Laboratory data

In the laboratory, W (Im-3m, bcc, for W) shows an activation energy of diffusion of 520 kJ/mol. In the laboratory, Al0.236Fe0.764 (polycrystal, for Fe) shows an activation energy of diffusion of 261.7 kJ/mol. In the laboratory, MgO (for Mg, 1673 to 1873 K) shows an activation energy of diffusion of 323 kJ/mol. In the laboratory, Zn0.9943Ag0.0057 (for Zn, along c, 593 to 688 K) shows an activation energy of diffusion of 91.9 kJ/mol. In the laboratory, MgO (for Be) shows an activation energy of diffusion of 162.16 kJ/mol. According to lab measurements, Fe (Im-3m, α (bcc), for H) has an activation energy of diffusion of 6.6 kJ/mol. According to lab measurements, Hf (for Hf, 2070 to 2300 K) has an activation energy of diffusion of 162 kJ/mol. According to lab measurements, W (for W) has an activation energy of diffusion of 600 kJ/mol.